Laboratory data

compound	optical gap (measured) [eV]
Al2O3 (R-3c, sapphire, absorption limit, ordinary ray, 298 K)	8.7
GaP (300 K)	2.2
WO3 (amorphous, film, CVD, annealed at 400 C, indirect allowed extrapolation, spectrophotometry)	3.1
Cu3BiS3 (direct forbidden Tauc fit, optical absorption)	1.4
YbB12 (Kondo insulator gap, approximate value, optical conductivity)	0.04
In2O3 (film, direct-allowed Tauc plot, sol-gel film annealed at 200 C, Tauc plot)	3.8
Ag2Ga2SiSe6 (300 K)	2.0
GeFe2O4 (Fd-3m, spinel, approximate, optical absorption edge)	2.3